| formula | superconducting temperature [K], measured |
|---|---|
| PdH (Fm-3m, NaCl structure) | 9.5 |
| Tl2Ba2CaCu2O8 | 99.3 |